Measured properties

Task: give the experimental result for FeCO3 (R-3c, at 589 nm, chalybite (siderite), least principal value).
Answer: refractive index 1.6

Task: give the experimental result for KAlO2 (Fd-3m, at 589 nm, cubic, C9 type).
Answer: refractive index 1.6

Task: give the experimental result for SiO2 (at 1946 nm, quartz, along c).
Answer: refractive index 1.5

Task: give the experimental result for SiO (film, at 1500 nm, indicative, varies with preparation).
Answer: refractive index 1.9

Q: What refractive index has been measured for Si (at 600 nm, 300 K)?
A: 3.9.

Q: What refractive index has been measured for KH2PO4 (at 546 nm, tetragonal (-42m), along c)?
A: 1.5.

Task: give the experimental result for InP (at 1060 nm, 298 K).
Answer: refractive index 3.3

Q: What refractive index has been measured for BaTiO3 (median index)?
A: 2.4.

Q: What refractive index has been measured for CaCO3 (Pnma, at 587.57 nm, aragonite, greatest principal value, 293 K)?
A: 1.7.

Q: What refractive index has been measured for ZnSe (polycrystal, at 1000 nm)?
A: 2.5.

Q: What refractive index has been measured for YbF3 (at 589 nm, greatest principal value)?
A: 1.6.

Q: What refractive index has been measured for Pt (film, at 256 nm)?
A: 1.2.

Task: give the experimental result for Si (optical region).
Answer: refractive index 3.5

Task: give the experimental result for NaYCO3F2 (at 589 nm, middle principal value).
Answer: refractive index 1.5

Q: What refractive index has been measured for InP (at photon energy near the band gap)?
A: 3.4.

Q: What refractive index has been measured for LiF (at 600 nm, read from a plotted curve)?
A: 1.4.

Q: What refractive index has been measured for Sb2O4 (film, sol-gel coating)?
A: 1.9.

Task: give the experimental result for Re (at 1600 nm, bulk).
Answer: refractive index 4.8

Q: What refractive index has been measured for FeAsO4(H2O)2 (at 589 nm, least principal value)?
A: 1.8.

Q: What refractive index has been measured for Ca2SiO2(OH)3F (at 589 nm, bultfonteinite, least principal value)?
A: 1.6.

Task: give the experimental result for CdS (at 619.9 nm, uniaxial (hexagonal) crystal, along c).
Answer: refractive index 2.5

Task: give the experimental result for Nb (at 561 nm, bulk sample).
Answer: refractive index 2.6

Q: What refractive index has been measured for CuCl2(H2O)2 (orthorhombic)?
A: 1.7.

Task: give the experimental result for Lu2SiO5 (at 420 nm, Ce-activated).
Answer: refractive index 1.8

Task: give the experimental result for CaCuSi4O10 (at 589 nm, in the basal plane).
Answer: refractive index 1.6

Task: give the experimental result for Al (at 800 nm).
Answer: refractive index 2

Task: give the experimental result for GaP (at 1600 nm).
Answer: refractive index 3

Q: What refractive index has been measured for CaCO3 (R-3c, calcite, geometric mean of ordinary (twice) and extraordinary indices)?
A: 1.6.

Task: give the experimental result for TiO2 (P42/mnm, film, at 532 nm, rutile, reactive sputter deposited, 298 K).
Answer: refractive index 2.8

Q: What refractive index has been measured for K2Ca2(SO4)3 (at 589 nm, calcium langbeinite, orthorhombic, middle principal value)?
A: 1.5.

Task: give the experimental result for Cu (at 560 nm, 273 K).
Answer: refractive index 0.83

Q: What refractive index has been measured for Ta2O5 (film, at 550 nm, reactive low voltage ion plated, arc current 40 A, O2 pressure 10e-4 mbar)?
A: 2.2.